Experimental results

## Si (acceptor, (0/-), for divacancy)
Measured results
defect level below the conduction band: 0.42 eV

## Si (donor, for O)
Measured results
defect level below the conduction band: 0.03 eV

## ZnO (P63mc, wurtzite, donor, for excess Zn)
Measured results
defect level below the conduction band: 0.05 eV

## SiC (P63mc, 4H, donor, thermal ionisation energy, one of several inequivalent sites, for N)
Measured results
defect level below the conduction band: 0.09 eV

## GaP (donor, for S)
Measured results
defect level below the conduction band: 0.1 eV

## Si (deep level, electron-irradiated B-doped CZ Si, for interstitial B-interstitial O complex (BiOi))
Measured results
defect level below the conduction band: 0.23 eV

## Ge (donor, thermal ionization energy, for P)
Measured results
defect level below the conduction band: 0.012 eV

## C (Fd-3m, diamond, deep donor, isolated substitutional, for N)
Measured results
defect level below the conduction band: 1.7 eV

## GaAs (deep donor, one of two levels detected together, for O)
Measured results
defect level below the conduction band: 1.2 eV